Laboratory data

[experimental] AlN (ceramic, 96-98% dense): static permittivity = 8.5